Experimental results

| composition | activation energy of diffusion [kJ/mol], lab-measured |
|---|---|
| Sn (for In, along [001], 450 to 500 K) | 107 |
| Al2O3 (above 1450 C, for O) | 572 |
| Cu (for P, 847 to 1319 K) | 136.1 |
| Co0.938Ni0.062 (for Co, 1486 to 1641 K) | 305.2 |
| Cu (for Zn) | 190.8 |
| Co (β, for Co, 1320 to 1584 K) | 287.6 |
| Ti (P63/mmc, α (hcp), for N) | 189.3 |
| Fe (Fm-3m, polycrystal, γ, for Cu, 1378 to 1483 K) | 305 |
| Al2O3 (polycrystal, for Sm, 1473 to 1773 K) | 757 |
| TaNi2 (chemical interdiffusion in the compound, for Ni, 1423 to 1573 K) | 250.4 |
| Ti (β, high-temperature term of two-exponential fit, for Sn, 1230 to 1870 K) | 291 |
| Nb0.357Ti0.643 (polycrystal, for Ti, 1223 to 1784 K) | 247.1 |
| Nb (for Ni, 1223 to 2363 K) | 270 |
| Ag (polycrystal, above 973 K, volume diffusion dominant, for Ag) | 192.5 |
| AgI (α, for Ag) | 9 |
| Na3KAl4Si4O16 (nepheline, 4He, natural sample, for He) | 131 |